Values from experiment

composition, source, microindentation hardness [kgf/mm²]
TiB2 (120 g load), experimental, 3400
ZrN (face-centred cubic), experimental, 1990
YbB6 (load 100 g), experimental, 2660
MnS (α), experimental, 170
"HfSi2 (100 g load, 293 K)", experimental, 865
"Cu0.71Zn0.29 (film, α (fcc), electrodeposit from 60 C pyrophosphate bath, composition approximate)", experimental, 214
"WCoB (Pnma, TiNiSi type, 50 gf load)", experimental, 4650
"CuInSe2 (I-42d, chalcopyrite)", experimental, 210
Cr3Si, experimental, 1000
W2B5 (30 g load), experimental, 2660
"Ba3Ce2(CO3)5F2 (cebaite-(Ce), monoclinic, natural mineral)", experimental, 340
"SiO2 (amorphous, film, vapour-deposited, 10 um thick, 298 K)", experimental, 300
"V70.1Cr4.9Si25 (Pm-3n, Cr3Si type)", experimental, 1440
"Bi (film, electrodeposited, bath with citric acid and glycerol)", experimental, 60
"MoSi2 (C11 tetragonal, 100 g load)", experimental, 1290
WSi2 (100 g load), experimental, 1070
W, experimental, 340
Th2S3 (load 30 g), experimental, 227
"V3Si (cubic, approximate)", experimental, 1500
"C0.6H0.4 (amorphous, film, a-C:H, rf-PECVD)", experimental, 3000
Nb3B2 (load 50 g), experimental, 2290
B4C (293 K), experimental, 3700
"La0.9Sc0.1B6 (polycrystal, 100 g load)", experimental, 2990
"UO2 (Fm-3m, fluorite)", experimental, 600